{"formula": "CdSe (bulk)", "source": "experimental", "band gap [eV]": 1.73}
{"formula": "Al0.5In0.5P (zincblende, disordered cations, lattice matched to GaAs, composition approximate)", "source": "experimental", "band gap [eV]": 2.3}
{"formula": "AlN (hexagonal)", "source": "experimental", "band gap [eV]": 6.0}
{"formula": "Ga0.40In0.60As0.85P0.15 (lattice-matched to InP)", "source": "experimental", "band gap [eV]": 0.8}
{"formula": "CsBiGeS4 (monoclinic)", "source": "experimental", "band gap [eV]": 2.28}
{"formula": "Ru2Si3 (orthorhombic, bulk sample, from intrinsic conduction, high-temperature resistivity)", "source": "experimental", "band gap [eV]": 0.7}
{"formula": "In2Te3 (α, reported as indirect, photoemission)", "source": "experimental", "band gap [eV]": 0.94}
{"formula": "GaSb (F-43m, zincblende, direct, 0 K)", "source": "experimental", "band gap [eV]": 0.81}